Gd
Band-gap energy: 0 eV

CsHgGdSe₃
Band-gap energy: 2.54 eV